ZrCo2Zn20 is a metal ($E_g$ = 0 eV).

What is the gap of RhZr2? It has none, as it is a metal.

ZrAl3 has a gap of 0 eV. It is a metal.

Zr3Sn has a gap of 0 eV. It is a metal.